Values from experiment

- Si (at 1357 nm, face-centered cubic): refractive index (lab-measured) 3.4975
- Pb4(SO4)(CO3)2(OH)2 (at 589 nm, leadhillite, least principal value): refractive index (lab-measured) 1.87
- Ca2Mg5Si8O22(OH)2 (at 589 nm, tremolite, middle principal value): refractive index (lab-measured) 1.616
- AgBr (at 10600 nm, molecular beam epitaxial film): refractive index (lab-measured) 2.14
- AlSb (zinc blende): refractive index (lab-measured) 3
- BaSO4 (at 589 nm, barite, middle principal value): refractive index (lab-measured) 1.636
- SiO2 (α-quartz, electronic long-wavelength limit, extrapolated from dispersion, in the basal plane): refractive index (lab-measured) 1.5352
- TlHSO4 (at 589 nm, α, middle principal value): refractive index (lab-measured) 1.69
- KY(WO4)2 (at 1060 nm, from Sellmeier fit, greatest principal value): refractive index (lab-measured) 2.053
- Ca(VO)2(PO4)2(H2O)5 (at 589 nm, sincosite, approximate, in the basal plane): refractive index (lab-measured) 1.68
- Ag3AsS3 (at 589 nm, proustite, relative to air, along c): refractive index (lab-measured) 2.7924
- YAlO3 (laser crystal, along b): refractive index (lab-measured) 1.946